Measured properties

## InAs (direct, extrapolated to 0 K, 0 K)
Lab-measured results
band gap: 0.41 eV

## ZnCe6Si2S14 (hexagonal)
Lab-measured results
band gap: 1.8 eV

## BiTaO4
Lab-measured results
band gap: 2.7 eV

## MnTe (P63/mmc, NiAs type)
Lab-measured results
band gap: 1.3 eV

## Os2Si3 (Ru2Si3 type, orthorhombic, direct, 300 K)
Lab-measured results
band gap: 2.3 eV

## GaP (low-temperature reference gap for bound-exciton energies)
Lab-measured results
band gap: 2.35 eV

## K4Nb6O17
Lab-measured results
band gap: 3.3 eV

## AgFeSe2 (I-42d, chalcopyrite)
Lab-measured results
band gap: 0.23 eV